Laboratory data

formula & method & hyperfine field [T] \\
\hline
BaFe11MnO19 (hexaferrite, 12k site, for Fe, 80 K) & experiment & 50.4 \\
Pt0.03Ni0.97 (at 195Pt nucleus, field negative, for Pt, 4.2 K) & experiment & 36 \\
BaFe12O19 (polycrystal, M-type hexaferrite, 2a site, for Fe, 298 K) & experiment & 50.4 \\
TbMn6Sn5.4Ga0.6 (Sn-2e site, moments along c, for Sn, 167 K) & experiment & 12.39 \\
Fe0.924Mn0.076 (polycrystal, bcc, Fe with 2 or more Mn nearest neighbours, for Fe, 298 K) & experiment & 29.1 \\
FePd (P4/mmm, polycrystal, L1_0, one of two ordered components (49%), annealed 40 h at 713 K, order parameter 0.81, for Fe, 298 K) & experiment & 26.2 \\
Fe3O4 (powder, magnetite, sextet with isomer shift 0.67 mm/s, in airborne particles, for Fe, 298 K) & experiment & 46 \\
Fe2O3 (α (haematite), octahedral Fe3+, for Fe, 298 K) & experiment & 52.1 \\
FeOOH (feroxyhite (δ'), larger-field sextet of two, for Fe, 4.2 K) & experiment & 53 \\
CeCo4B (6i site, for Co, 4.2 K) & experiment & 3.26 \\
Fe3O4 (magnetite, tetrahedral site, for Fe, 140 K) & experiment & 50.2 \\
GdMnSi (at dilute Sn-119 impurity atoms, field is negative, for Sn, 5 K) & experiment & 27.6 \\
Fe3O4 (magnetite, lower-field sextet of two, natural partially oxidized sample, for Fe, 298 K) & experiment & 46.5 \\
FeOOH (β, one of three Fe components, for Fe, 77 K) & experiment & 47.3 \\
Cu0.5Co0.5Fe1.99La0.01O4 (Fd-3m, powder, spinel, A site, for Fe, 298 K) & experiment & 48.8 \\
EuPd (for Eu, 4.2 K) & experiment & 16 \\
FeO(OH) (feroxyhite, for Fe, 298 K) & experiment & 41 \\
Fe2O3 (R-3c, haematite (α, corundum), single value quoted for spectra at 162.0 and 371.3 K, for Fe) & experiment & 51.5 \\
Sm3Fe24Cr5 (Fe site type 3, for Fe, 4.2 K) & experiment & 19.8 \\